Measured properties

When K2NpO4 (237Np, against NpAl2, for Np, 4.2 K) is measured, the isomer shift is -57 mm/s.
When Fe3O4 (powder, magnetite, spinel, against alpha-Fe, B site, prepared from ferrous sulfate, for Fe) is measured, the isomer shift is 0.64 mm/s.
Researchers measured Fe4(Fe(CN)6)3 (Prussian Blue, relative to iron metal; Fe(III) site, N and water coordinated; hydrated, for Fe, 298 K) and found that its isomer shift is 0.46 mm/s.
When Fe0.50Cr0.50H0.99 (hcp, relative to alpha-Fe0.947Cr0.053, for Fe, 4.2 K) is measured, the isomer shift is 0.35 mm/s.
Researchers measured FeOOH (akaganeite, relative to stainless steel, for Fe, 300 K) and found that its isomer shift is 0.43 mm/s.
When Fe3O4 (against chromium source; Fe(III), for Fe, 85 K) is measured, the isomer shift is 0.6 mm/s.
Researchers measured FeAl (Pm-3m, powder, B2, against alpha-Fe; B2 singlet in as-sintered two-phase Fe48Al52 sample, for Fe, 298 K) and found that its isomer shift is 0.262 mm/s.
When Rb(NpO2)(NO3)3 (relative to NpO2, for Np, 4.2 K) is measured, the isomer shift is -32 mm/s.
When EuAl3 (153Eu 103-keV transition, relative to Eu2O3, for Eu, 4.2 K) is measured, the isomer shift is 13.5 mm/s.
When FeCl2(H2O)4 (against stainless steel source at room temperature, for Fe, 298 K) is measured, the isomer shift is 1.35 mm/s.
Researchers measured FeS (relative to stainless steel, second-order Doppler shift included, for Fe) and found that its isomer shift is 0.9 mm/s.
Researchers measured Ni (61Ni, relative to 15% Cr/Ni alloy, for Ni, 80 K) and found that its isomer shift is 0.02 mm/s.
Researchers measured Ba0.2La0.8CoO3 (relative to Fe metal; low-energy line, low-spin trivalent and tetravalent sites, for Fe, 295 K) and found that its isomer shift is 0.12 mm/s.
When V2O3.06 (polycrystal, relative to iron metal, 57Fe-doped sample, for Fe, 300 K) is measured, the isomer shift is 0.64 mm/s.
When FeOOH (β, against bcc Fe, for Fe, 300 K) is measured, the isomer shift is 0.39 mm/s.
When I2Cl4Br2 (relative to ZnTe, 129I centre shift, first of two iodine sites, for I) is measured, the isomer shift is 3.48 mm/s.
Researchers measured EuRh2 (against Eu2O3, for Eu, 4.2 K) and found that its isomer shift is 2 mm/s.
When (Fe0.3V0.7)2O3 (Fe3+, relative to Fe foil, for Fe) is measured, the isomer shift is 0.53 mm/s.
Researchers measured YbCl3(H2O)6 (170Yb 84.26 keV, against 170Tm in TmAl2 source at 4.2 K, for Yb, 4.2 K) and found that its isomer shift is 0.11 mm/s.
Researchers measured FeCl2(NH3)6 (relative to iron metal, for Fe, 100 K) and found that its isomer shift is 1.18 mm/s.
When Sb2O5 (relative to InSb, for Sb) is measured, the isomer shift is 9.9 mm/s.
Researchers measured Y2Fe14B (4c site, vs alpha-Fe, for Fe, 298 K) and found that its isomer shift is -0.06 mm/s.
When YbCl3(H2O)6 (171Yb 75.88 keV, against 171Lu in TmAl2 source at 4.2 K, for Yb, 4.2 K) is measured, the isomer shift is 0.05 mm/s.
When SbSI (relative to CaSnO3, for Sb, 77 K) is measured, the isomer shift is -15.2 mm/s.
When Fe2O3 (γ, against Fe metal; B site, for Fe, 300 K) is measured, the isomer shift is 0.4 mm/s.
Researchers measured Fe3(PO4)2(H2O)8 (vivianite, vs room-temperature alpha-Fe; Fe2+ at M1; second natural sample, partly oxidised, for Fe, 298 K) and found that its isomer shift is 1.19 mm/s.
When Fe2B (relative to α-Fe, approximate, for Fe, 300 K) is measured, the isomer shift is 0.17 mm/s.
When (NH4)2OsBr6 (36.2 keV line of 189Os, relative to 189Ir metal source, for Os) is measured, the isomer shift is 0.83 mm/s.
When Cu2MnSnSe4 (relative to BaSnO3 source, for Sn) is measured, the isomer shift is 1.63 mm/s.
Researchers measured FeTi (relative to Fe metal, for Fe) and found that its isomer shift is -0.145 mm/s.
Researchers measured OsF6 (36.2 keV line of 189Os, relative to 189Ir metal source, for Os) and found that its isomer shift is -0.78 mm/s.
When Ti2O3 (Fe2+ dopant in Ti2O3, relative to Fe foil, for Fe) is measured, the isomer shift is 1 mm/s.